Laboratory data

compound & method & unit cell \\
\hline
Ti2.5Sb (P42/mmc, tetragonal, Ti2Bi type) & experiment & a = 4.01 Å, c = 14.5 Å \\
Gd3Ni19B10 (298 K) & experiment & a = 13.21 Å, b = 8.75 Å, c = 5.85 Å \\